formula, source, density [g/cm³]
Cu2HgSnS4 (tetragonal), experimental, 5.7